{"formula": "Mg(OH)2 (along a)", "source": "experimental", "linear thermal expansion coefficient [10⁻⁶/K]": 11}
{"formula": "Ta (75 K)", "source": "experimental", "linear thermal expansion coefficient [10⁻⁶/K]": 4.2}
{"formula": "Be (P63/mmc, hcp, along a, 273 K)", "source": "experimental", "linear thermal expansion coefficient [10⁻⁶/K]": 10.6}
{"formula": "Be (in the basal plane, 298 K)", "source": "experimental", "linear thermal expansion coefficient [10⁻⁶/K]": 10.6}
{"formula": "C (pyrolytic carbon, pyrolytic carbon, high-temperature CVD, in the basal plane, 773 K)", "source": "experimental", "linear thermal expansion coefficient [10⁻⁶/K]": 1}
{"formula": "K0.835Na0.165AlSi3O8 (microcline, along b, 1273 K)", "source": "experimental", "linear thermal expansion coefficient [10⁻⁶/K]": 1.18}
{"formula": "Nd2Ce2O7 (373 to 1523 K)", "source": "experimental", "linear thermal expansion coefficient [10⁻⁶/K]": 13}
{"formula": "YBa2Cu3O7 (nominal oxygen content, along a, 298 to 1200 K)", "source": "experimental", "linear thermal expansion coefficient [10⁻⁶/K]": 7}
{"formula": "Pu (β (monoclinic), along principal axis I, approximately perpendicular to (10-1), 406 to 475 K)", "source": "experimental", "linear thermal expansion coefficient [10⁻⁶/K]": 84}
{"formula": "Mg (polycrystal, hot-extruded rod, 323 to 673 K)", "source": "experimental", "linear thermal expansion coefficient [10⁻⁶/K]": 26.27}
{"formula": "TiO2 (in the basal plane, 298 K)", "source": "experimental", "linear thermal expansion coefficient [10⁻⁶/K]": 7.4}
{"formula": "La0.6Sr0.4Co0.2Fe0.8O3 (oxygen-nonstoichiometric (3-delta), 373 to 873 K)", "source": "experimental", "linear thermal expansion coefficient [10⁻⁶/K]": 15.3}
{"formula": "Cd (along a, 293 K)", "source": "experimental", "linear thermal expansion coefficient [10⁻⁶/K]": 19.8}
{"formula": "CaV0.5Mo0.5O4 (mean, in air, oxygen-nonstoichiometric, 473 to 1173 K)", "source": "experimental", "linear thermal expansion coefficient [10⁻⁶/K]": 10}
{"formula": "Pu (I4/mmm, δ', mean over phase range, on cooling)", "source": "experimental", "linear thermal expansion coefficient [10⁻⁶/K]": -58}
{"formula": "Y2O3 (Ia-3, bixbyite, 300 K)", "source": "experimental", "linear thermal expansion coefficient [10⁻⁶/K]": 7.5}
{"formula": "Er0.7Sr0.3NiO3 (ceramic, oxygen-deficient (3-delta), across orthorhombic to rhombohedral transition, 655 to 780 K)", "source": "experimental", "linear thermal expansion coefficient [10⁻⁶/K]": -39}
{"formula": "SiC (1673 K)", "source": "experimental", "linear thermal expansion coefficient [10⁻⁶/K]": 6.2}
{"formula": "CaMoO4 (I41/a, powder, scheelite, in the basal plane, 303 K)", "source": "experimental", "linear thermal expansion coefficient [10⁻⁶/K]": 7.67}
{"formula": "Te (along c, 293 to 333 K)", "source": "experimental", "linear thermal expansion coefficient [10⁻⁶/K]": -1.7}
{"formula": "SiC (β, fcc)", "source": "experimental", "linear thermal expansion coefficient [10⁻⁶/K]": 5.3}
{"formula": "Al (piping material, 294 to 589 K)", "source": "experimental", "linear thermal expansion coefficient [10⁻⁶/K]": 25.56}
{"formula": "CaF2 (polycrystal, hot-pressed)", "source": "experimental", "linear thermal expansion coefficient [10⁻⁶/K]": 18.9}
{"formula": "V (bcc, 273 to 373 K)", "source": "experimental", "linear thermal expansion coefficient [10⁻⁶/K]": 8}